Values from experiment

Na2V6O16(H2O)3 (P2/m, barnesite) | experimental | density 3.1 g/cm³